Laboratory data

## Mo2S3
Measured results
density: 5.806 g/cm³

## Cu2O (Pn-3m, cuprite, specific gravity of mineral)
Measured results
density: 6.1 g/cm³